Measured properties

formula	density (experimental) [g/cm³]
KMnO4 (293 K)	2.703
PbCO3 (cerussite, from specific gravity)	6.55
NaBr (273 K)	3.213
B (β rhombohedral, 293 K)	2.297
Mg3Si2O5(OH)4 (lizardite, 298 K)	2.601
(N2H5)2GeF6 (monoclinic)	2.406
S (298 K)	2.02
Ti4AlN3 (413 MAX phase)	4.7
Ni (99.95% Ni + Co)	8.902
As (hexagonal, printed as specific gravity)	5.7
MgTiO3 (R-3, geikielite, ilmenite type, 299 K)	3.896
Ba2TiSi2O8 (fresnoite, calculated from X-ray cell)	4.45
Se4S4	3.2
Al2SiO5 (Pnnm, andalusite, specific gravity of mineral)	3.16
Nd (hexagonal, 298 K)	7.004
K3Na(SO4)2 (aphthitalite)	2.69
CuPb(TeO3)2 (cubic, calculated from X-ray cell)	6.323
Sr2SiS4 (monoclinic)	3.18
Mg3Al2Si3O12 (Ia-3d, pyrope garnet)	3.51
BaUO4 (orthorhombic, 298 K)	7.56
Sb	6.62
NaAlSi2O6 (C2/c, jadeite, 298 K)	3.33
Ta (fibre or wire)	16.6
Os (298 K)	22.8
CaMg(CO3)2 (R-3, dolomite)	2.87
Al2O3 (R-3c, ceramic, α (corundum), 99.9% pure)	3.96
AgPb4Sb4S10 (zoubekite, orthorhombic, calculated from X-ray cell)	5.15
Ca5(AsO4)3F (svabite, natural mineral, specific gravity)	3.52
Dy (P63/mmc, hcp, 293 K)	8.54
PrP5O14 (P21/c, monoclinic I)	3.32
CaCO3 (calcite (Iceland spar))	2.75
Ag3AsS3	5.53